Laboratory data

Experiments find that SrTiO3 ((100) face, ion-bombarded surface) has a work function of 2.8 eV.
Experiment gives Mo a work function of 4.36 eV.
Experiments find that W (polycrystal, preferred literature value) has a work function of 4.55 eV.
Experiments find that Fe (β, relatively uncertain) has a work function of 4.62 eV.
Experiments find that Fe ((100) face, bcc) has a work function of 4.67 eV.
Experiment gives Fe (bcc, approximate) a work function of 4.8 eV.
Experiments find that Pt ((111) face, experimental) has a work function of 5.7 eV.
Experiments find that SiC has a work function of 3.95 eV.
Experiments find that Ta (T^2 emission formula with A taken as 60.2) has a work function of 4.11 eV.
Experiment gives Y (thermionic) a work function of 3.07 eV.
Experiments find that Ag (Fm-3m, (100) face, fcc) has a work function of 4.64 eV.
Experiments find that Eu2O3 (effective work function at T, 1850 K) has a work function of 3.5 eV.